Values from experiment

composition & method & unit cell \\
\hline
EuCe2Se4 (I-43d, Th3P4 type) & experiment & a = 9.03 Å \\
UOF4 (R3m, rhombohedral) & experiment & a = 13.22 Å, c = 5.72 Å \\
Ti (α, hcp, 298 K) & experiment & a = 2.95 Å, c = 4.68 Å \\
Sr2ZnGe2OS6 (tetragonal) & experiment & a = 9.43 Å \\
H6V4O10 (häggite) & experiment & a = 12.17 Å, b = 2.99 Å, c = 4.83 Å \\
LuNi2B2C (I4/mmm, 298 K) & experiment & c = 10.66 Å \\
W5Ge3 (I4/mcm, W5Si3 type, synthesised at high pressure) & experiment & a = 9.81 Å, c = 4.92 Å \\
TmBa2Cu3O7 (orthorhombic 1-2-3) & experiment & a = 3.81 Å, b = 3.88 Å, c = 11.66 Å \\
BeCl2 (SiS2 type) & experiment & a = 9.86 Å, b = 5.36 Å, c = 5.26 Å \\
LaNiO3 (R-3c, rhombohedral perovskite) & experiment & a = 5.45 Å, c = 13.16 Å \\
Ba3SnO (Pm-3m, antiperovskite) & experiment & a = 5.45 Å \\
Ir0.39Al0.51Co0.1 (Pm-3m, B2, nominal composition, reactive hot pressed) & experiment & a = 2.97 Å \\
YNiB3 (P4/mmm, tetragonal) & experiment & a = 3.78 Å, c = 11.35 Å \\
Cd2.5Mo15Se19 (hexagonal) & experiment & a = 9.97 Å, c = 56.7 Å \\
TiO2 (ramsdellite TiO2(R)) & experiment & a = 4.9 Å, b = 9.46 Å, c = 2.96 Å \\
C (graphite) & experiment & a = 2.46 Å, c = 6.7 Å \\
Mo3P (V3S type) & experiment & a = 9.79 Å, c = 4.83 Å \\
LiNi0.333Co0.333Mn0.333O2 (trigonal) & experiment & a = 2.86 Å, c = 14.25 Å \\
C (graphite, 298 K) & experiment & a = 2.46 Å, c = 6.7 Å \\
Y2Si4N6C & experiment & a = 5.93 Å, b = 9.9 Å, c = 11.88 Å \\
C70 (film, fcc fullerite, sublimed on silicon substrate) & experiment & a = 14.89 Å \\
CuScS2 (P3m1, trigonal) & experiment & c = 6.1 Å \\
Dy2(SO3)3(H2O)3 (triclinic) & experiment & a = 9.51 Å, b = 8.77 Å, c = 6.57 Å \\
MgTa2O6 (P42/mnm, tetragonal, FeTa2O6 type) & experiment & a = 4.71 Å, c = 9.2 Å \\
MoC (hexagonal) & experiment & a = 2.9 Å \\
PdP0.34 (cementite type) & experiment & a = 5.19 Å, b = 5.86 Å, c = 7.5 Å \\
La (Im-3m, bcc, high-temperature phase) & experiment & a = 4.26 Å \\
Cs0.4Cr2F6 (hexagonal tungsten bronze type) & experiment & a = 7.41 Å, c = 7.5 Å \\
Na4TiZr2O4(CO3)4 (sabinaite) & experiment & a = 10.17 Å, b = 6.62 Å, c = 17.98 Å \\
Hf5Si3 (P63/mcm, D8_8, possibly stabilised by C, N, O or B impurities) & experiment & a = 7.89 Å, c = 5.56 Å \\
BaFe2As2 & experiment & a = 3.96 Å \\
YbMn0.25Cr0.75O3 (orthorhombic) & experiment & a = 5.19 Å, b = 5.55 Å, c = 7.46 Å \\